Reported measurements

## Pt (heat of sublimation)
Lab-measured results
cohesive energy: 135 kcal/mol

## Rb (sublimation enthalpy at 298 K, 298 K)
Lab-measured results
cohesive energy: 20 kcal/mol

## InSb (ZnS type, atomization enthalpy at 298 K, 298 K)
Lab-measured results
cohesive energy: 121 kcal/mol

## Au (Fm-3m, A1, heat of sublimation at 298 K, 298 K)
Lab-measured results
cohesive energy: 88 kcal/mol